Measured properties

Gd3Co11B4 (P6/mmm) | measured | Curie temperature 430 K
(Gd0.95Tb0.05)24Fe76 (amorphous, film) | measured | Curie temperature 460 K